Experimental results

| formula | Curie-Weiss temperature [K], experimental |
|---|---|
| PrB4 (powder) | 5 |
| Co2VGa (Fm-3m, L2_1) | 360 |
| CrCl2 (distorted TiO2 (rutile) type) | -149 |
| CrSb2 (Pnnm, marcasite/loellingite type, Curie-Weiss fit, 300-800 K) | -500 |
| MnSb2O6 (metastable trigonal P31m, approximate, fit over 200-300 K) | -17 |
| CsMnCl3 (R-3m, trigonal) | -145 |
| CeAl3 (P63/mmc, polycrystal, hexagonal DO19, approximate, in 50 kOe, (201) reflection) | -41 |
| Mn5Ge3 (P63/mcm, hexagonal Mn5Si3 (D8_8) type) | 335 |
| MnAl2O4 (spinel) | -143 |
| Nd (polycrystal) | 4 |
| Rh2MnSb (tetragonal) | 312 |
| Pt0.995Mn0.005 (dilute spin glass alloy, fit above freezing temperature, for Mn) | -0.2 |
| U0.6Y0.4Ga2 (P6/mmm, AlB2 type) | 37 |
| BiCrO3 (C2/c, fit 250-400 K) | -351 |
| NpNi2 (Fd-3m, MgCu2 type) | 20 |
| U0.80Gd0.20Al2 | 20 |
| NiCl2 (R-3m, CdCl2 type) | 68.2 |
| CeRh4Sb9Sn3 (Im-3, filled skutterudite, fitted over 100-200 K) | -13 |
| MnCr2S4 (Fd-3m, spinel, Curie-Weiss fit above about 350 K) | -12 |
| Dy | 159 |
| NiO1.95 (powder, O3, metastable, delithiated) | 85 |
| MnCl2 (R-3m, trigonal) | -3.3 |
| CeBe13 (from fit above 150 K) | -240 |
| CdCr2Se4 (Fd-3m, spinel) | 210 |